As measured, BN (film, hexagonal, suspended, 5 layers, organic surface residue, in the basal plane, 300 K) is found to have a thermal conductivity of 250 W/(m K).

Al2SiO4F2 (topaz, along c, 417 K) was studied experimentally, and its thermal conductivity equals 13.3 W/(m K).

As measured, K (Im-3m, bcc, 294 K) is found to have a thermal conductivity of 97.1 W/(m K).

Ge0.99Mn0.01Te (1.2e+21 carriers per cm³, approximate, read from a figure, 100 K) was studied experimentally, and its thermal conductivity equals 6 W/(m K).

Cu (0.1% impurities, 673 K) was studied experimentally, and its thermal conductivity equals 363 W/(m K).

As measured, KCl (250 K) is found to have a thermal conductivity of 8.5 W/(m K).

Mn was studied experimentally, and its thermal conductivity equals 8.3 W/(m K).

As measured, Cu3SbSe4 (total thermal conductivity, 300 K) is found to have a thermal conductivity of 3.11 W/(m K).